Laboratory data

formula, source, monoclinic angle β [°]
NaLa(SeO4)2(H2O)2, experimental, 108
AlPb2(PO4)(VO4)(OH) (bushmakinite), experimental, 112
Co(H2O)2B2P2O8(OH)2(H2O) (monoclinic), experimental, 90
Sn4SI6 (monoclinic), experimental, 93
NaAlSi2O6 (jadeite), experimental, 107
AgTl(VO3)2 (diopside structure), experimental, 102
Rb2Sb8S12(S2)(H2O)2, experimental, 98
"Cu2S (low chalcocite (γ), 298 K)", experimental, 116
Ba2SiSe4 (monoclinic), experimental, 109
"Ni49.4Mn26.2Ga20.7Cu3.7 (polycrystal, 7M martensite, monoclinic, as-prepared microwire, 298 K)", experimental, 93
"TiCl4 (SnBr4 type, 241 K)", experimental, 103
PbSO3 (scotlandite), experimental, 106
CuO (monoclinic), experimental, 99
LiScSi2O6 (pyroxene (spodumene structure)), experimental, 110
La26B8O51 (monoclinic La26B8O51 type), experimental, 99
"KFe2.25Mg0.75AlSi3O10(OH)2 (powder, biotite)", experimental, 100
KErP4O12 (β), experimental, 113
LiPO3, experimental, 99
"In(PO3)3 (monoclinic, cell with a = 1087.6 pm)", experimental, 98
Ca4Al4Si4O6(OH)24(H2O)3 (vertumnite), experimental, 120
NaNH4PO3F(H2O), experimental, 91
MgP4O11, experimental, 111
K2CO3 (monoclinic), experimental, 99
"FePSe (arsenopyrite type, 298 K)", experimental, 113
Na2CdSnS4 (monoclinic), experimental, 135
Pb4(SO4)(CO3)2(OH)2 (leadhillite), experimental, 90
ZnPS3 (monoclinic), experimental, 107
Na3ScF6 (cryolite type), experimental, 91
MnOOH (manganite (γ)), experimental, 90
CsHo(SO4)2(H2O)4, experimental, 94
ZnFe(OH)(SO4)2(H2O)7 (zincobotryogen), experimental, 100